Reported measurements

According to lab measurements, Cr (electrolytic Cr, annealed at 1000 C, 873 K) has a linear thermal expansion coefficient of 12.04 10⁻⁶/K.
In the laboratory, WSi2 shows a linear thermal expansion coefficient of 8.46 10⁻⁶/K.
In the laboratory, Fe4N (cubic) shows a linear thermal expansion coefficient of 9 10⁻⁶/K.
According to lab measurements, Al2O3 (FP fiber) has a linear thermal expansion coefficient of 8.1 10⁻⁶/K.